Measured properties

formula	unit cell (measured)
FeSO4(H2O)4 (rozenite)	a = 5.98 Å, b = 13.65 Å, c = 7.98 Å
SmS (Fm-3m, metallic, NaCl structure, collapsed surface layer about 2000 A thick, made by mechanical polishing)	a = 5.68 Å
Bi2Sr2Ca2Cu3O10 (Bi-2223, pseudo-tetragonal)	a = 3.8 Å, c = 37.1 Å
Gd0.8Th0.2FeAsO (P4/nmm, ZrCuSiAs type)	a = 3.92 Å, c = 8.44 Å